Reported measurements

- Cu0.49Mn0.45Fe2.06O4 (ceramic, quenched to room temperature after sintering): Curie temperature (measured) 378 °C
- Y2Fe14B (tetragonal): Curie temperature (measured) 290 °C
- Ni0.732Fe0.118Cu0.131Mo0.019 (γ, 72 wt% Ni, 14 wt% Cu, 3 wt% Mo alloy): Curie temperature (measured) 290 °C
- Fe0.942Si0.058 (3 wt% Si): Curie temperature (measured) 740 °C
- Fe0.942Si0.058 (3Si-Fe wt%): Curie temperature (measured) 730 °C
- Mg1.1333Fe1.8Nb0.0667O4 (Fd-3m, ceramic, spinel, slowly cooled from 1200 C): Curie temperature (measured) 319 °C
- Fe0.65Ni0.35 (Invar, nominal Fe-36% Ni, taken as weight percent): Curie temperature (measured) 260 °C
- Fe7.8Co39Ni31.2Si6B16 (amorphous, melt-spun wire): Curie temperature (measured) 379 °C